U (depleted uranium, 373 K) by measurement -> thermal conductivity 30 W/(m K)
TiO2 (P42/mnm, ceramic, rutile, commercial ceramic, 298 K) by measurement -> thermal conductivity 5.02 W/(m K)
MgO (ceramic, 3-7% porosity, 1273 K) by measurement -> thermal conductivity 6.75 W/(m K)
C (graphite, pyrolytic graphite, in the basal plane, 2000 K) by measurement -> thermal conductivity 262 W/(m K)
Cu (200 K) by measurement -> thermal conductivity 413 W/(m K)
Mo (293 K) by measurement -> thermal conductivity 141 W/(m K)
BeO (ceramic, ceramic of density 2.80, 573 K) by measurement -> thermal conductivity 83.74 W/(m K)
Al2O3 (sample density 3890 kg/m3, 300 K) by measurement -> thermal conductivity 36 W/(m K)
Ag (fcc, 373 K) by measurement -> thermal conductivity 418 W/(m K)
Re (smoothed fit to data, 298 K) by measurement -> thermal conductivity 47.128 W/(m K)
In (280 K) by measurement -> thermal conductivity 81 W/(m K)
Be (200 K) by measurement -> thermal conductivity 298 W/(m K)